Experimental results

Experiment gives SrSnO3 (film, Sb-doped, pulsed laser deposited) an optical gap of 4.5 eV.

Experiments find that NaCl (band gap or two-photon absorption threshold) has an optical gap of 8.6 eV.

Experiment gives ZnO (film, Al-doped, RF sputtered from alloy target, highest substrate temperature (250 C), Tauc plot) an optical gap of 3.4 eV.

Experiment gives YCuOSe (direct, from absorption edge, diffuse reflection, 298 K) an optical gap of 2.6 eV.

Experiments find that BiOCl (undoped photocatalyst) has an optical gap of 3.3 eV.

Experiment gives ZnO (P63mc, film, wurtzite, direct, doped 0.2 at.% Er, sputtered at 500 C, optical absorption) an optical gap of 3.3 eV.

Experiment gives Cu3N (film, indirect Tauc gap, N-rich film sputtered in N2+Ar at 3.5 Pa, surface oxidised, transmission) an optical gap of 1.1 eV.

Experiments find that Si (amorphous, film, hydrogenated a-Si, glow-discharge grown at 180 C, optical reflection and transmission) has an optical gap of 1.7 eV.

Experiments find that SnO2 (P42/mnm, film, cassiterite, direct allowed, porous thick film with 4 wt% glass frit, diffuse reflectance Tauc plot) has an optical gap of 4.0 eV.

Experiment gives Si0.52Ge0.48 (amorphous, film, hydrogenated amorphous alloy) an optical gap of 1.3 eV.

Experiments find that ZnTe (F-43m, zinc blende) has an optical gap of 2.2 eV.

Experiments find that TmC82 (endohedral fullerene Tm@C82, C3v isomer, C3v cage isomer, absorption onset, optical conductivity onset) has an optical gap of 0.8 eV.

Experiments find that GaP (amorphous, film, flash evaporated at 100 K, annealed at 525 K) has an optical gap of 1.6 eV.

Experiment gives CdTe (F-43m, film, zincblende, deposited from CdTe compound on glass, slightly Te-rich, optical absorption) an optical gap of 1.5 eV.